The valence and conduction bands of Tl2Sn2S5 are separated by approximately 1.17 eV. Consider K2Cu2Sn2Se6, which has a band gap of about 1.04 eV. The band gap in SrCdSnSe4 amounts to 1.54 eV. Tl2SnTe5 is known to have a band gap of about 0.25 eV.